Values from experiment

- Ca2SiO4 (at 589 nm, biaxial positive form, least principal value): refractive index (measured) 1.725
- GaAs (F-43m, at 800 nm, zinc-blende): refractive index (measured) 3.66
- Al2O3 (amorphous, film, at 632.8 nm, grown at 150 C, less dense than sapphire, 298 K): refractive index (measured) 1.61
- ZnS (at 10000 nm, approximate value, near 1000 cm-1, 298 K): refractive index (measured) 2.2
- ZnTe (film, at 400 nm, evaporated layer): refractive index (measured) 3.48
- BeMg3Al8O16 (P63mc, at 589 nm, taaffeite, along c): refractive index (measured) 1.718
- TiO2 (film, at 640 nm, ALD film, 60 nm thick, 428 K): refractive index (measured) 2.365
- NaCa6Al9Si13O46(H2O)20 (at 589 nm, roggianite, in the basal plane): refractive index (measured) 1.527
- KFe2(PO4)2(OH)(H2O)2 (at 589 nm, leucophosphite, middle principal value): refractive index (measured) 1.721
- SiC (at 589 nm, moissanite, along c): refractive index (measured) 2.697
- Na4P2O7(H2O)10 (monoclinic, single listed value): refractive index (measured) 1.4525
- Ca2PO4Cl (at 589 nm, least principal value): refractive index (measured) 1.65